{"formula": "BeO (approximate)", "source": "measured", "linear thermal expansion coefficient [10⁻⁶/K]": 6}
{"formula": "Pu (293 K)", "source": "measured", "linear thermal expansion coefficient [10⁻⁶/K]": 48.4}
{"formula": "Al2O3 (trigonal, in the basal plane)", "source": "measured", "linear thermal expansion coefficient [10⁻⁶/K]": 5.42}
{"formula": "Sm (trigonal, 373 to 673 K)", "source": "measured", "linear thermal expansion coefficient [10⁻⁶/K]": 9}
{"formula": "Y2(WO4)3 (polycrystal, orthorhombic, average of the three axes, 15 to 1373 K)", "source": "measured", "linear thermal expansion coefficient [10⁻⁶/K]": -7}
{"formula": "W (2273 K)", "source": "measured", "linear thermal expansion coefficient [10⁻⁶/K]": 7.26}
{"formula": "Sr3B2SiO8 (powder, along c, 923 K)", "source": "measured", "linear thermal expansion coefficient [10⁻⁶/K]": 5.2}
{"formula": "MgCr2O4 (spinel, 1073 K)", "source": "measured", "linear thermal expansion coefficient [10⁻⁶/K]": 7.2}
{"formula": "MoSi2", "source": "measured", "linear thermal expansion coefficient [10⁻⁶/K]": 8.1}
{"formula": "Ce5Si3 (723 to 1173 K)", "source": "measured", "linear thermal expansion coefficient [10⁻⁶/K]": 16}
{"formula": "Ti (along a, 298 to 498 K)", "source": "measured", "linear thermal expansion coefficient [10⁻⁶/K]": 11}
{"formula": "GaP", "source": "measured", "linear thermal expansion coefficient [10⁻⁶/K]": 4.8}
{"formula": "U0.8Pu0.2O1.97 (298 to 1873 K)", "source": "measured", "linear thermal expansion coefficient [10⁻⁶/K]": 11.6}
{"formula": "Cu0.7Zn0.3 (70/30 brass)", "source": "measured", "linear thermal expansion coefficient [10⁻⁶/K]": 19.9}
{"formula": "NaCl (Fm-3m, NaCl structure, 600 K)", "source": "measured", "linear thermal expansion coefficient [10⁻⁶/K]": 49.4}
{"formula": "Al6Si2O13 (ceramic, mullite, mullite porcelain refractory, 293 to 1703 K)", "source": "measured", "linear thermal expansion coefficient [10⁻⁶/K]": 5.3}